Measured properties

formula & method & refractive index \\
\hline
CuFe2(PO4)2(OH)2 (P21/c, at 598 nm, hentschelite, least principal value) & experiment & 1.843 \\
SrPt(CN)4(H2O)5 (at 589 nm, least principal value) & experiment & 1.547 \\